RbSb is a semiconductor with a band gap of 0.88 eV. It takes 2.25 eV to lift an electron across the band gap of CsSbS₆.